## Cu (for Be, 973 to 1348 K)
Experimental results
activation energy of diffusion: 196 kJ/mol

## Ag0.83Au0.17 (for Au, 903 to 1283 K)
Experimental results
activation energy of diffusion: 198 kJ/mol

## Fe (Fm-3m, polycrystal, γ, for Co, 1409 to 1633 K)
Experimental results
activation energy of diffusion: 301.9 kJ/mol

## Fe (for Fe, 953 to 1093 K)
Experimental results
activation energy of diffusion: 253.3 kJ/mol

## CoCrFeMnNi (for Mn)
Experimental results
activation energy of diffusion: 288.4 kJ/mol

## Pt (Fm-3m, fcc, for Pt)
Experimental results
activation energy of diffusion: 278.4 kJ/mol

## Ni (self-diffusion, for Ni)
Experimental results
activation energy of diffusion: 275 kJ/mol

## Al2O3 (for Fe, 1173 to 1473 K)
Experimental results
activation energy of diffusion: 343.3 kJ/mol

## Cr (polycrystal, for Mo, 1373 to 1693 K)
Experimental results
activation energy of diffusion: 242.8 kJ/mol

## Fe (austenite (γ, fcc), for Ti)
Experimental results
activation energy of diffusion: 250 kJ/mol

## Ag (for Ag)
Experimental results
activation energy of diffusion: 174 kJ/mol

## Ag (fcc, for Ag)
Experimental results
activation energy of diffusion: 188.1 kJ/mol

## CsCl (for Cl, 760 to 880 K)
Experimental results
activation energy of diffusion: 152 kJ/mol

## Zr (P63/mmc, α (hcp), for O)
Experimental results
activation energy of diffusion: 171.6 kJ/mol

## Ti0.5V0.5 (polycrystal, for U, 1173 to 1673 K)
Experimental results
activation energy of diffusion: 235.7 kJ/mol

## Zn (for Zn, in the basal plane, 513 to 691 K)
Experimental results
activation energy of diffusion: 96.3 kJ/mol

## In (for In, along c, 320 to 420 K)
Experimental results
activation energy of diffusion: 78.2 kJ/mol

## Nb (for O)
Experimental results
activation energy of diffusion: 115.87 kJ/mol

## W (0.04 at.% Fe, for Fe, 2200 to 2800 K)
Experimental results
activation energy of diffusion: 586 kJ/mol

## Zr0.987Nb0.013 (for Zr, 1173 to 1473 K)
Experimental results
activation energy of diffusion: 138 kJ/mol

## Ta (for O)
Experimental results
activation energy of diffusion: 107 kJ/mol

## Cu (for Pd)
Experimental results
activation energy of diffusion: 228 kJ/mol

## Y (polycrystal, α, for Zr, 1273 to 1573 K)
Experimental results
activation energy of diffusion: 159 kJ/mol

## Ge (for Tl, 1073 to 1203 K)
Experimental results
activation energy of diffusion: 328.2 kJ/mol